Experimental results

Task: give the experimental result for Na11U5O16 (P4232, powder, cubic, X-ray density).
Answer: density 6.49 g/cm³

Q: What density has been measured for PbCO3 (cerussite)?
A: 6.5 g/cm³.

Q: What density has been measured for CuAsS (Pna21, lautite, from X-ray cell)?
A: 4.878 g/cm³.

Task: give the experimental result for TbFe11Ti (I4/mmm, ThMn12 type, theoretical density from lattice constants).
Answer: density 7.7822 g/cm³

Q: What density has been measured for Ge2SbTe4 (Fm-3m, film, NaCl type, metastable)?
A: 6.23 g/cm³.

Q: What density has been measured for Cu (native copper)?
A: 9 g/cm³.

Task: give the experimental result for Tl4Pt(CN)4CO3 (P4/mcc, tetragonal).
Answer: density 6 g/cm³

Q: What density has been measured for Cs2UCl6?
A: 4.01 g/cm³.

Task: give the experimental result for Ga (printed as specific gravity).
Answer: density 5.904 g/cm³

Q: What density has been measured for MnY2S4 (MnY2S4 type)?
A: 3.94 g/cm³.

Q: What density has been measured for CdPr2S4 (I-43d, Th3P4 type, calculated from X-ray lattice parameter)?
A: 5.36 g/cm³.

Task: give the experimental result for Pb2CoTeO6 (cubic, X-ray density from cell).
Answer: density 8.994 g/cm³

Q: What density has been measured for Al2O3 (rhombohedral, theoretical density)?
A: 3.98 g/cm³.

Q: What density has been measured for As2S2 (α, monoclinic)?
A: 3.506 g/cm³.

Task: give the experimental result for Al3(PO4)2(OH)3(H2O)5 (wavellite, from specific gravity).
Answer: density 2.33 g/cm³

Task: give the experimental result for Ag0.5In2.5S4 (Fd-3m, spinel).
Answer: density 4.92 g/cm³